Energy gap
- Rb₃Ta₂AsS₁₁: 2.21 eV
- CdGeAs₂: 0.53 eV
- SrFe₄As₁₂: 0 eV
- As₃Pd₅: 0 eV
- CdAs₂: 1.0 eV
- MoAs₂: 0 eV